compound & method & Knoop hardness [kgf/mm²] \\
\hline
Si (Fd-3m, diamond, surface microhardness) & experiment & 1150 \\